compound	band gap (lab-measured) [eV]
EuTe (Fm-3m, NaCl type, 4f to 5d(t2g) conduction band)	2.0
Ga0.5In0.5P (300 K)	1.92
Cu2O	2.18
Ce2Te3	1.2
WS2	1.35
CuInS2	1.54
Sb2S3 (film, indirect, polycrystalline film, extrapolated from square root of quantum yield, photocurrent action spectrum)	1.62
CoSb3 (skutterudite, approximate)	0.2
InAs (2 K)	0.41
Mg2CoH5 (empty Mg p-states to valence band edge, X-ray absorption and emission)	2.0
AlSb (F-43m, zincblende)	1.61
GaAs (p-type electrode)	1.4
Ga0.5In0.5P (film, PL peak energy, disordered layer grown with Sb surfactant, photoluminescence, 20 K)	1.98
Nd0.5Sr0.5MnO3 (charge-ordering gap, below charge-ordering temperature, zero field, vacuum tunneling)	0.25
As2S3	2.6
BaCdGeSe4 (orthorhombic)	1.77
S (α, 300 K)	2.6
GaAs (direct, at zone centre, rounded value)	1.4
ZnO	3.1
ZnSe	2.82
MgGeP2 (F-43m, sphalerite)	2.0
BaBi2Nb2O9 (tetragonal)	3.3
CuInS2	1.56
AgIO3 (approximate value)	3.4